Experimental results

La0.844Sr0.156F2.844 (film, DC conductivity, from ln(sigma T) vs 1/T, for F, 300 to 570 K) by measurement -> activation energy of ionic conduction 643 meV